Values from experiment

| compound | saturation magnetisation [T], measured |
|---|---|
| Fe3O4 (Fd-3m, inverse spinel, saturation flux density, 290 K) | 0.6 |
| Li0.2Zn0.6Fe2.2O4 (ceramic, spinel, not corrected for porosity, overall density 4.72 g/cm3) | 0.284 |
| Fe0.512Ni0.488 (50 wt% Ni, with 0.35 wt% Si, annealed, 298 K) | 1.6 |
| Ni50.7Mn27.8Ga21.6 (10M martensite) | 0.596 |
| MnAs (pyrrhotite type, 298 K) | 0.84 |
| Y3Fe5O12 (garnet, 293 K) | 0.175 |
| MnBi (high-temperature phase, quenched) | 0.55 |
| Ni0.8015Fe0.1678W0.0307 | 0.72 |